{"formula": "PrN (Fm-3m, NaCl type)", "source": "experimental", "melting point [°C]": 2570}
{"formula": "(XeF)(Sb2F11) (P21)", "source": "experimental", "melting point [°C]": 63}
{"formula": "PbMoO4 (approximate)", "source": "experimental", "melting point [°C]": 1065}
{"formula": "CrB2 (hexagonal)", "source": "experimental", "melting point [°C]": 2200}
{"formula": "Pd0.453Ni0.547", "source": "experimental", "melting point [°C]": 1237}
{"formula": "Cu2ZnSnSe4 (incongruent)", "source": "experimental", "melting point [°C]": 805}
{"formula": "Mn3O4 (I41/amd, α, hausmannite)", "source": "experimental", "melting point [°C]": 1560}
{"formula": "MoOCl4", "source": "experimental", "melting point [°C]": 101}
{"formula": "(NPF2)3", "source": "experimental", "melting point [°C]": 26}
{"formula": "Nd2S3", "source": "experimental", "melting point [°C]": 2200}
{"formula": "Ca5(PO4)3F (P63/m, fluorapatite, approximate)", "source": "experimental", "melting point [°C]": 1650}
{"formula": "VSi2 (congruent)", "source": "experimental", "melting point [°C]": 1677}
{"formula": "Pb5(PO4)3Cl (chloropyromorphite)", "source": "experimental", "melting point [°C]": 1156}
{"formula": "Ta5Si3 (approximate)", "source": "experimental", "melting point [°C]": 2500}
{"formula": "As4S4 (monoclinic)", "source": "experimental", "melting point [°C]": 307}
{"formula": "SnS2 (high berndtite, slightly S-deficient SnS2-x)", "source": "experimental", "melting point [°C]": 867}